As measured, La (polycrystal, γ, for La, 1151 to 1183 K) is found to have an activation energy of diffusion of 30 kcal/mol.
Ti (polycrystal, β, lower-energy term of two, for Cr, 1223 to 1873 K) was studied experimentally, and its activation energy of diffusion equals 35 kcal/mol.
Fe (α, for C) was studied experimentally, and its activation energy of diffusion equals 18 kcal/mol.
As measured, Th (α, for He, 1173 to 1723 K) is found to have an activation energy of diffusion of 38 kcal/mol.
As measured, Mg2SiO4 (forsterite, Co-Mg interdiffusion, high-temperature regime, for Co, along c, 1573 to 1673 K) is found to have an activation energy of diffusion of 126 kcal/mol.
As measured, Ni (for Cu, 1073 to 1323 K) is found to have an activation energy of diffusion of 61 kcal/mol.
As measured, Mo0.65W0.35 (polycrystal, for Mo, 1773 to 2673 K) is found to have an activation energy of diffusion of 92 kcal/mol.
Ti0.85Nb0.15 (for Fe, 1123 to 1523 K) was studied experimentally, and its activation energy of diffusion equals 35 kcal/mol.
As measured, Al3Fe (polycrystal, for Al, 823 to 873 K) is found to have an activation energy of diffusion of 28 kcal/mol.
As measured, CdO (for O, 873 to 1123 K) is found to have an activation energy of diffusion of 93 kcal/mol.
Ge (for As) was studied experimentally, and its activation energy of diffusion equals 55 kcal/mol.
Ti (Im-3m, β, for Ti, 1173 to 1523 K) was studied experimentally, and its activation energy of diffusion equals 31 kcal/mol.
As measured, Mo (for C) is found to have an activation energy of diffusion of 44 kcal/mol.
Ag (for Cd, 865 to 1210 K) was studied experimentally, and its activation energy of diffusion equals 42 kcal/mol.
As measured, Al (chemical diffusion, dilute, for He) is found to have an activation energy of diffusion of 36 kcal/mol.
Fe (Im-3m, α, for Co, 956 to 999 K) was studied experimentally, and its activation energy of diffusion equals 62 kcal/mol.
SiO2 (amorphous, fused silica, molecular diffusion, simple Arrhenius fit, for He) was studied experimentally, and its activation energy of diffusion equals 6.1 kcal/mol.
Al (for Al) was studied experimentally, and its activation energy of diffusion equals 35 kcal/mol.
As measured, ZnO (for Zn) is found to have an activation energy of diffusion of 74 kcal/mol.
As measured, W2C (from permeation, around 2000 K, for C, 2000 K) is found to have an activation energy of diffusion of 112 kcal/mol.
Ni (chemical diffusion, 0-5 at% W, for W, 1373 to 1573 K) was studied experimentally, and its activation energy of diffusion equals 70 kcal/mol.
As measured, Ag (self-diffusion, 105Ag tracer, for Ag, 998 to 1223 K) is found to have an activation energy of diffusion of 46 kcal/mol.
Ni (chemical diffusion, dilute solute, for C, 1003 to 1293 K) was studied experimentally, and its activation energy of diffusion equals 40 kcal/mol.
Fe0.9885C0.0115 (polycrystal, for Fe, 1273 to 1573 K) was studied experimentally, and its activation energy of diffusion equals 59 kcal/mol.
As measured, Fe (Im-3m, polycrystal, α, for Au, 1073 to 1173 K) is found to have an activation energy of diffusion of 62 kcal/mol.
TlAl11O17 (P63/mmc, beta alumina, for Tl, 473 to 673 K) was studied experimentally, and its activation energy of diffusion equals 8.2 kcal/mol.